composition	resistivity (lab-measured) [μΩ cm]
Ga (298 K)	13.6
Ti (473 K)	88
NiTa3S6 (layered crystal, 298 K)	240
ZrN (Fm-3m, B1)	21.1
YBa2Cu3O7 (in the basal plane, 300 K)	110
Cd (along c, 293 K)	8.24
Pb (Fm-3m, fcc, 373 K)	27.021
Ga (orthorhombic, along a, 273.15 K)	15.4
Cu0.626Pd0.374 (50 wt% Cu, 273 K)	27.62
Cu0.946Ni0.054 (400 K)	8.62
Zn (trace Fe, 195 K)	3.34
Mg2Pb (Fm-3m, fluorite (C1), 273 K)	195
Zn (wire-table value, 273 K)	5.75
As (printed as conductivity)	33.3
V11Ge8	195
Cu (residual resistance ratio 200, 100 K)	0.38
Al (99.9% purity)	2.7
Y2Rh3Sn5 (polycrystal, cast sample, 290 K)	48
Ag (hard (cold-worked), 273 K)	1.63
Cu0.358Pd0.642 (293 K)	46.45
Cd (polycrystal, wrought, 293 K)	6.8
Ag (298 K)	1.45
Bi (solid phase at melting point, 544 K)	240
Cu0.902Zn0.098 (90 wt% Cu, 400 K)	4.63
Be (P63/mmc, hcp, electrical conductivity, 300 K)	3.25
PuAl2 (Fd-3m, MgCu2 type, 300 K)	150
V (800 K)	53.1
Cr (bulk material)	12.7
Ni (300 K)	7.3
Cu0.626Pd0.374 (50 wt% Cu, 400 K)	28.64
Ag0.798Pd0.202 (80 wt% Ag, 273 K)	10.01
Al2Cu	6